Experiments find that Rb has a bulk plasmon energy of 3.41 eV.